By experiment, one obtains for NaBr a bulk modulus of 20 GPa. Measurements on Mg (P63/mmc, hcp) yield a bulk modulus of 37 GPa. By experiment, one obtains for C60 (3D polymer, high-pressure phase formed from 2D tetragonal polymer) a bulk modulus of 407 GPa. Measurements on CsI yield a bulk modulus of 12 GPa. By experiment, one obtains for NH4Br (cubic, 298 K) a bulk modulus of 17 GPa. Measurements on Yb yield a bulk modulus of 14 GPa. By experiment, one obtains for Al2O3 (corundum, adiabatic) a bulk modulus of 251 GPa. Measurements on Ge (298 K) yield a bulk modulus of 70 GPa. Measurements on Kr (Fm-3m, fcc, low temperature) yield a bulk modulus of 3.6 GPa. Measurements on LiI (Fm-3m, rock-salt) yield a bulk modulus of 17 GPa. Measurements on Ag (Fm-3m, fcc) yield a bulk modulus of 100 GPa. Measurements on P (3-coordinate) yield a bulk modulus of 36 GPa.